Reported measurements

formula & method & activation energy of diffusion [eV] \\
\hline
GaAs (film, delta-doped, 5 s anneals, for Be, 873 to 1273 K) & experiment & 1.95 \\
Cu0.798Sn0.202 (β, for Cu, 813 to 1008 K) & experiment & 0.85 \\
Fe (bcc, for Fe) & experiment & 2.5888 \\
Si (neutral interstitial Fe, n-type, unconfirmed in bulk, for Fe, 303 to 673 K) & experiment & 0.84 \\